compound	unit cell (experimental)
Rb0.48Cr2F6 (hexagonal tungsten bronze type)	a = 7.291 Å, c = 7.421 Å
Ca(NH3)6I2 (Fm-3m, K2PtCl6 type)	a = 11.24 Å
FeS (P-62c, troilite)	a = 5.955 Å, c = 11.732 Å
Sn0.75Ge0.25Te (Fm-3m, rock-salt (Fm-3m))	a = 6.216 Å
Co3S4 (Fd-3m, D7_2)	a = 9.38 Å
TiCu4 (Au4Zr type)	a = 4.522 Å
Zn3N2 (Ia-3, D5_3 (bixbyite type))	a = 9.74 Å
Cu(UO2)2(PO4)2(H2O)8 (P4/n, metatorbernite, Z = 1 cell)	a = 6.96 Å, c = 8.62 Å
(NH4)2PdCl4 (H1_5 type)	a = 7.22 Å, c = 4.27 Å
Ti5Sn3 (P63/mcm, D8_8)	a = 8.07 Å, c = 5.46 Å
LiAlMnO4 (spinel)	a = 8.12 Å
Ca(NH4)2P4O12(H2O)2	a = 16.783 Å, b = 10.888 Å, c = 7.913 Å
MnNi (β, cI2)	a = 2.98 Å
Ho4(Si3O10)(SiO4) (triclinic, triclinic, alpha 94.07, beta 89.97, gamma 91.66 deg)	a = 6.664 Å, b = 6.674 Å, c = 12.11 Å
PbTeO3 (monoclinic)	a = 26.73 Å, b = 4.6 Å, c = 18.06 Å
CuAg7HgPb7Sb24S48 (andreadiniite)	b = 17.009 Å